UO2 (Fm-3m, fluorite) by measurement -> Poisson's ratio 0.3
W (polycrystal, bcc, cast, 2870 K) by measurement -> Poisson's ratio 0.292